Laboratory data

Q: What density has been measured for BN (α (hexagonal))?
A: 2.3 g/cm³.

Q: What density has been measured for NiAs (niccolite)?
A: 7.6 g/cm³.

Q: What density has been measured for CuCr2O4 (tetragonal crystals)?
A: 5.4 g/cm³.

Task: give the experimental result for Be (fibre).
Answer: density 1.8 g/cm³

Q: What density has been measured for CoPtF6 (R-3, powder, LiSbF6 type)?
A: 6.1 g/cm³.

Q: What density has been measured for Pb5Sn3Sb2S14 (franckeite, specific gravity, natural mineral)?
A: 5.9 g/cm³.

Task: give the experimental result for CaV6O16(H2O)9 (metahewettite).
Answer: density 2.5 g/cm³

Q: What density has been measured for SiO2 (quartz, natural, 298 K)?
A: 2.6 g/cm³.

Task: give the experimental result for W (initial density of shock-wave samples).
Answer: density 19 g/cm³

Q: What density has been measured for CoF2 (P42/mnm, rutile)?
A: 4.5 g/cm³.

Q: What density has been measured for Ag (cubic)?
A: 10 g/cm³.

Q: What density has been measured for SnO2?
A: 7 g/cm³.